composition, source, unit cell
MnAl6Si4O17(OH)2 (davreuxite), measured, "a = 9.52 Å, b = 5.75 Å, c = 12.05 Å"
"CuCl2 (monoclinic, 298 K)", measured, b = 3.3 Å
"KO2 (Pa-3, α, pyrite type, 573 K)", measured, a = 6.12 Å
Sm6Ga3.33Se14 (hexagonal Ce6Al3.33S14 type), measured, "a = 10.31 Å, c = 6.15 Å"
"SrMo0.5Co0.5O3 (tetragonal perovskite, cell of 1 formula unit)", measured, "a = 3.94 Å, c = 3.98 Å"
K2O (cF12), measured, a = 6.45 Å
Er4PbSi5O17 (monoclinic), measured, "a = 5.53 Å, b = 10.58 Å, c = 6.96 Å"
Si40P6I6.5 (clathrate-I), measured, a = 10.13 Å
"CaSn(BO3)2 (R-3, nordenskioldite, dolomite type)", measured, "a = 4.86 Å, c = 16.08 Å"
K5(NH4)Zn4Sn5S17 (tetragonal), measured, "a = 13.81 Å, c = 9.68 Å"
"ScGaCuO4 (R-3m, (1,1)-type)", measured, "a = 3.31 Å, c = 24.65 Å"
Na8Al8Si40O96(H2O)32 (clinoptilolite), measured, "b = 17.84 Å, c = 15.88 Å"
"Sm3Fe24Cr5 (Nd3(Fe,Ti)29 type)", measured, "a = 10.59 Å, b = 8.52 Å, c = 9.68 Å"
"MnFe(SiO3)2 (pyroxmangite, 298 K)", measured, "a = 7.56 Å, b = 17.45 Å, c = 6.67 Å"
"CeVO4 (I41/a, scheelite, high-pressure form)", measured, "a = 5.16 Å, c = 11.85 Å"
"NiSn(SO4)3 (rhombohedral, hexagonal setting)", measured, "a = 8.23 Å, c = 22.57 Å"